Experiments find that Cu7S4 (Pnma, anilite) has a density of 5.68 g/cm³.

Experiments find that AgSbS2 (miargyrite) has a density of 5.26 g/cm³.

Experiment gives Pu (β (body-centred monoclinic), phase stable at 115-200 C) a density of 17.7 g/cm³.

Experiments find that Al6Fe (Cmcm, orthorhombic) has a density of 3.45 g/cm³.

Experiments find that Y2O3 (monoclinic, theoretical (X-ray) density) has a density of 5.41 g/cm³.

Experiment gives CrPO4(H2O)6 (287 K) a density of 2.121 g/cm³.

Experiments find that HfGeTe (tetragonal) has a density of 9.88 g/cm³.

Experiments find that Na3Mn4Te6 (C2/m, X-ray density) has a density of 3.952 g/cm³.

Experiments find that HNaBeSi3O8 (Pnma, epididymite, X-ray density) has a density of 2.55 g/cm³.

Experiment gives TiTe3O8 (Ia-3, winstanleyite, measured specific gravity) a density of 5.57 g/cm³.

Experiment gives BaBr2 (orthorhombic, 298 K) a density of 4.781 g/cm³.

Experiment gives Ca2Cu(B(OH)4)2(OH)4 (P-1, henmilite, calculated from X-ray cell) a density of 2.52 g/cm³.

Experiments find that NH4V(SO4)2(H2O)12 (alum) has a density of 1.69 g/cm³.

Experiments find that GaAs (F-43m, zincblende, 300 K) has a density of 5.317 g/cm³.

Experiments find that Mg(IO3)2(H2O)4 (286.65 K) has a density of 3.3 g/cm³.

Experiment gives Al2SiO5 (Pnnm, andalusite, given as specific gravity) a density of 3.16 g/cm³.

Experiments find that V2O3 has a density of 4.84 g/cm³.

Experiment gives Ni0.5Pd0.5As2 (Pa-3, pyrite, 298 K) a density of 7.6 g/cm³.

Experiment gives MoS2 (molybdenite, calculated from X-ray cell) a density of 5.05 g/cm³.

Experiments find that Cu (full density reference value, 298 K) has a density of 8.96 g/cm³.

Experiment gives CaLa2.7S5.05 a density of 4.61 g/cm³.

Experiments find that BeO (bromellite, 298 K) has a density of 3.01 g/cm³.

Experiment gives Pr (Im-3m, β, bcc, high-temperature phase) a density of 6.64 g/cm³.

Experiments find that Sm (298 K) has a density of 7.53 g/cm³.